Laboratory data

composition	unit cell (measured)
Er2Fe17C3	a = 8.61 Å, c = 8.44 Å